Experimental results

| formula | elastic constant C12 [GPa], measured |
|---|---|
| AlSb | 43 |
| NaNO2 (orthorhombic) | 12 |